compound	extinction coefficient (experimental)
Al (at 500 nm)	6.08
Ag (at 488 nm)	3.01
Nb (at 632.8 nm)	3.61
V (at 1239.8 nm)	3.8
Gd (at 488 nm)	2.7
As2S3 (amorphous, at 400 nm)	0.34
KBr (at 60 nm)	0.34